Values from experiment

compound & method & thermal conductivity [W/(cm K)] \\
\hline
W (high-purity, 100 K) & experiment & 2.08 \\
SiC (ceramic) & experiment & 0.81 \\
ZrH1.5 (60 at.% H; data scatter, 991.7 K) & experiment & 0.136 \\
AlP (cubic, 300 K) & experiment & 1.3 \\
Nb (400 K) & experiment & 0.552 \\
BN (F-43m, zincblende, 298 K) & experiment & 7.6 \\
Bi2Te2.25Se0.75 (n-type) & experiment & 0.0133 \\
C (Fd-3m, diamond, type IIb, 273.2 K) & experiment & 15.2 \\
HgSe (6e+18 carriers per cm³, total, n-type, 100 K) & experiment & 0.099 \\
CaF2 (lattice part, 273 K) & experiment & 0.11 \\
Cr (purity at least 99.9%, 8 K) & experiment & 3.14 \\
UN (polycrystal, dense, stoichiometric, arc-melted, 1273.2 K) & experiment & 0.26 \\
HgSe (300 K) & experiment & 0.017 \\
Ag (technically pure, 298 K) & experiment & 4.16 \\
Cu (purity at least 99.9%, 1 K) & experiment & 28.7 \\
Y3Fe5O12 (specimen cross-section 1.26 mm2, along [210], 2.9 K) & experiment & 0.0225 \\
SiC (P63mc, 5e+15 carriers per cm³, 4H, n-type, in the basal plane, 373 K) & experiment & 2.9 \\
SiC (ceramic, pressureless sintered with aids, density 3.1 g/cm3) & experiment & 0.7 \\
SiC (hexagonal, c = 1.5117 nm) & experiment & 4.9 \\
SiC (6H) & experiment & 4 \\
Ag (high-purity, 600 K) & experiment & 4.12 \\
Be (100 K) & experiment & 10 \\
Ge0.3Si0.7 (n-type, As-doped, 300 K) & experiment & 0.06 \\
Al2O3 (approximate temperature, 1500 K) & experiment & 0.06 \\
CuAlTe2 (I-42d, chalcopyrite) & experiment & 0.032 \\
Ge (150 K) & experiment & 1.32 \\
Ta (500 K) & experiment & 0.582 \\
Li (76 K) & experiment & 0.94 \\
Ti (purity at least 99.9%, 70 K) & experiment & 0.356 \\
ZnO (ceramic, sintered, density 5.28 g/cm3, second run, 418.4 K) & experiment & 0.226 \\
C (Fd-3m, diamond, Type IIa, electrically insulating, 135 K) & experiment & 70.5 \\
SrTiO3 (90 K) & experiment & 0.2 \\